compound, source, diffusion prefactor D0 [cm²/s]
"In (interstitial, for Au)", experimental, 0.01
"Pr (β (bcc), for Pr)", experimental, 0.087
"Si (for Na, 800 to 1100 K)", experimental, 0.0016
"Cr (Im-3m, bcc, for C)", experimental, 0.009
"Pd80Si20 (amorphous, for H)", experimental, 0.003
"Cr (for V, 1595 to 2041 K)", experimental, 380
"CdS (P63mc, wurtzite, for Cu, 723 to 1023 K)", experimental, 0.0015
"Si (for Al, 1273 to 1563 K)", experimental, 7.4